Measured properties

Na4MgV10O28(H2O)24 (at 589 nm, huemulite, greatest principal value) was studied experimentally, and its refractive index equals 1.742. As measured, Mg3Pr2(NO3)12(H2O)24 (at 589 nm, greatest principal value) is found to have a refractive index of 1.5255. GaAs (at 1250 nm) was studied experimentally, and its refractive index equals 3.47. Al2O3 (mean value over 0.22-4.5 um) was studied experimentally, and its refractive index equals 1.7. TlBr (infrared) was studied experimentally, and its refractive index equals 2.338. KAlSi3O8 (C2/m, at 589 nm, monoclinic feldspar (orthoclase), least principal value) was studied experimentally, and its refractive index equals 1.5187. Si (at 1200 nm, 100 K) was studied experimentally, and its refractive index equals 3.4845. LiCaAlF6 (P-31c, at 589 nm, colquiriite, in the basal plane) was studied experimentally, and its refractive index equals 1.388. As measured, (CaSO4)2(H2O) (at 589 nm, least principal value) is found to have a refractive index of 1.559. As measured, AlAsO4 (at 589 nm, alarsite, along c) is found to have a refractive index of 1.608. As measured, KAlSi3O8 (P-1, at 589 nm, microcline, amazonite variety, single approximate value for a biaxial crystal) is found to have a refractive index of 1.53. As measured, Al2O3 (R-3c, at 589 nm, corundum, in the basal plane) is found to have a refractive index of 1.771. As measured, CaMgSi2O6 (at 589 nm, diopside, least principal value) is found to have a refractive index of 1.672. As measured, Cs6Te(MoO4)6(H2O)7 (at 589 nm, greatest principal value) is found to have a refractive index of 1.797. As measured, RbH2PO4 (at 589.3 nm, along c, 298 K) is found to have a refractive index of 1.4765. As measured, GaP is found to have a refractive index of 3.31. As measured, Ge (mean value over 2-12 um) is found to have a refractive index of 4. RbTiOPO4 (at 589 nm, least principal value) was studied experimentally, and its refractive index equals 1.7943. GaP (F-43m, at 299792 nm, zincblende, at 1 THz) was studied experimentally, and its refractive index equals 3.32. NaBaPO4(H2O)9 (P213, at 589 nm, nabaphite) was studied experimentally, and its refractive index equals 1.504. CaSO4(H2O)2 (at 589 nm, gypsum) was studied experimentally, and its refractive index equals 1.53. As measured, Mg2MnO2(BO3) (C2/m, at 589 nm, pinakiolite, greatest principal value) is found to have a refractive index of 2.065. Sr2Nb2O7 (at 589 nm, middle principal value) was studied experimentally, and its refractive index equals 2.16. VO(OH)2 (at 589 nm, duttonite, least principal value) was studied experimentally, and its refractive index equals 1.81. As measured, CsI (at 53120 nm) is found to have a refractive index of 1.6193. (PbMg0.3333Nb0.6667O3)0.62(PbTiO3)0.38 (at 1550 nm, tetragonal, along c, 353 K) was studied experimentally, and its refractive index equals 2.506. Li2SO4(H2O) (P21, at 589 nm, monoclinic, middle principal value) was studied experimentally, and its refractive index equals 1.4768. Y2O3 (film, effective index, spray-pyrolysed polycrystalline film on Si) was studied experimentally, and its refractive index equals 1.86. LiNbO3 (at 441.6 nm, congruently melting composition, slightly Li-deficient, in the basal plane, 297.65 K) was studied experimentally, and its refractive index equals 2.3875. Fe (at 360 nm, 45° angle of incidence, magneto-optic measurement, 298 K) was studied experimentally, and its refractive index equals 1.65. As measured, InSb (F-43m, zincblende, wavelength between 540 and 590 nm) is found to have a refractive index of 4.22. LiTaO3 (R3c, at 1200 nm, in the basal plane) was studied experimentally, and its refractive index equals 2.131.